Measured properties

As measured, Au (1273 K) is found to have a resistivity of 13 μΩ cm.

Al (conductivity, 99.997% purity, highest value found, 293 K) was studied experimentally, and its resistivity equals 2.6 μΩ cm.

As measured, Nb (293 K) is found to have a resistivity of 15 μΩ cm.

As measured, Pd0.603Ag0.397 (formula converted from nominal weight percent) is found to have a resistivity of 43 μΩ cm.